Experimental results

Q: What band gap has been measured for Ba8Ga16Sn30 (polycrystal, type-VIII clathrate, n-type, from fit to electrical resistivity, uncertainty 0.1 eV, resistivity vs temperature)?
A: 0.6 eV.

Task: give the experimental result for ZnO (P63mc, wurtzite, direct, at liquid-helium temperature).
Answer: band gap 3.44 eV

Task: give the experimental result for ZnS (zincblende, direct, 300 K).
Answer: band gap 3.68 eV

Q: What band gap has been measured for CuGaS2 (direct, 298 K)?
A: 2.53 eV.

Q: What band gap has been measured for ZnO (P63mc, film, zincite, epitaxial, B valence band, extrapolated to 0 K, spectroscopic ellipsometry, 0 K)?
A: 3.44 eV.

Task: give the experimental result for SnTe (Fm-3m, NaCl type).
Answer: band gap 0.3 eV

Task: give the experimental result for WSe2 (film, bilayer on epitaxial graphene/SiC, quasiparticle gap, scanning tunneling spectroscopy, 4 K).
Answer: band gap 1.64 eV

Q: What band gap has been measured for CuFeO2?
A: 1.5 eV.

Task: give the experimental result for Si (Fd-3m, diamond, indirect, 0 K).
Answer: band gap 1.2 eV

Task: give the experimental result for CdS (greenockite).
Answer: band gap 2.58 eV

Task: give the experimental result for Ru2Si3 (Pbcn, orthorhombic, from electrical measurements).
Answer: band gap 1.04 eV

Q: What band gap has been measured for Si (Fd-3m, diamond, indirect, 300 K)?
A: 1.11 eV.

Q: What band gap has been measured for Cs2AgBiBr6 (film, double perovskite, indirect)?
A: 1.9 eV.

Q: What band gap has been measured for InAs (direct, low temperature)?
A: 0.42 eV.

Task: give the experimental result for GaAs (cubic, direct, 4.2 K).
Answer: band gap 1.52 eV

Task: give the experimental result for V2O3 (low-temperature insulating phase).
Answer: band gap 0.66 eV

Task: give the experimental result for InAs (direct, from Kane-theory analysis of absorption edge, optical absorption edge, 298 K).
Answer: band gap 0.35 eV

Q: What band gap has been measured for Zn2SiO4?
A: 5.4 eV.

Q: What band gap has been measured for SnO2 (film, corrected for band filling, optical absorption edge)?
A: 3.45 eV.

Q: What band gap has been measured for ZnO (film, pulsed laser deposited)?
A: 3.3 eV.

Q: What band gap has been measured for SiO2 (amorphous, film, PEALD, XPS)?
A: 8.9 eV.

Task: give the experimental result for GaN (wurtzite).
Answer: band gap 3.42 eV

Q: What band gap has been measured for ReSi2?
A: 0.12 eV.

Task: give the experimental result for ZrSSe (n-type, approximate).
Answer: band gap 1.46 eV